Reported measurements

Task: give the experimental result for Pd (polycrystal, cast rod).
Answer: Poisson's ratio 0.393

Task: give the experimental result for Be (polycrystal, extruded).
Answer: Poisson's ratio 0.02

Task: give the experimental result for MgAl2O4 (isotropic aggregate average, 300 K).
Answer: Poisson's ratio 0.28

Q: What Poisson's ratio has been measured for Al2O3 (ceramic, hot pressed, typical value)?
A: 0.23.

Q: What Poisson's ratio has been measured for Cd (P63/mmc, close-packed hexagonal, 298 K)?
A: 0.33.

Task: give the experimental result for Al2O3 (ceramic, sintered, approximate typical value, density 3.8 g/cm3).
Answer: Poisson's ratio 0.25

Q: What Poisson's ratio has been measured for Al2O3 (ceramic, 5% porosity)?
A: 0.24.

Q: What Poisson's ratio has been measured for Cu (annealed)?
A: 0.345.

Q: What Poisson's ratio has been measured for CaCO3 (R-3c, calcite)?
A: 0.29.

Q: What Poisson's ratio has been measured for SiC (ceramic, α, pressureless-sintered dense commercial ceramic)?
A: 0.14.

Task: give the experimental result for CsBr (polycrystal, Hill average computed from single-crystal elastic constants, 300 K).
Answer: Poisson's ratio 0.257

Q: What Poisson's ratio has been measured for Al (typical value)?
A: 0.34.